Laboratory data

Fe2Ti3O9 (pseudorutile) | measured | unit cell a = 2.87 Å, c = 4.59 Å
CaPrBaCu3O7 (polycrystal, tetragonal, 298 K) | measured | unit cell a = 3.88 Å, c = 11.6 Å
ZnIn2S4 (polytype XXIVb) | measured | unit cell a = 3.85 Å, c = 296.16 Å
Er2PbS4 (orthorhombic) | measured | unit cell a = 11.85 Å, b = 14.17 Å, c = 4 Å
HgTh (Fm-3m, A1, high-temperature phase, above 500 °C) | measured | unit cell a = 4.8 Å
Ni10P3Sn (T1, Ni10P3Sn type) | measured | unit cell a = 7.68 Å
Na4SnSe4 (tetragonal) | measured | unit cell c = 7.26 Å
BaTi0.9Zr0.1O3 (ceramic, cubic) | measured | unit cell a = 4.03 Å
SrBi2Ta2O9 (stoichiometric, orthorhombic) | measured | unit cell a = 5.52 Å, b = 5.52 Å, c = 25.03 Å
(NH3OH)Cl (solid, monoclinic) | measured | unit cell a = 6.95 Å, b = 5.95 Å, c = 7.7 Å
MoSe2 (hexagonal) | measured | unit cell a = 3.29 Å, c = 12.8 Å
Ho5Os4Ge10 (P4/mbm, Sc5Co4Si10 type) | measured | unit cell a = 12.98 Å, c = 4.28 Å